Experimental results

Ta (limit T to 0 K, calorimetric) | measured | Debye temperature 245 K
PbTe (from measured mean sound velocity, elastic, 300 K) | measured | Debye temperature 164 K
ZrMn2Zn20 (Fd-3m, calorimetric) | measured | Debye temperature 249 K
Eu(NH3)6 | measured | Debye temperature 43 K
Bi (fit where Cv is about half the Dulong-Petit value, calorimetric) | measured | Debye temperature 120 K
NaCl (from low-temperature heat capacity at T, calorimetric, 15 K) | measured | Debye temperature 297 K
Pd (fit at T near theta/2, calorimetric) | measured | Debye temperature 275 K
PbF2 (Fm-3m, CaF2 type, diffraction, 298 K) | measured | Debye temperature 260 K
Al2O3 (R-3c, corundum, approximate value) | measured | Debye temperature 1040 K
C (diamond) | measured | Debye temperature 1840 K
Cr (average over temperature range of specific-heat data, calorimetric) | measured | Debye temperature 405 K
Au | measured | Debye temperature 180 K